formula, source, linear thermal expansion coefficient [10⁻⁶/K]
Ni75Al21V4 (293 to 1273 K), measured, 14
Re (773 K), measured, 6.1
"Er (polycrystal, provisional recommended value, 600 K)", measured, 11
"SiO2 (amorphous, 600 K)", measured, 0.59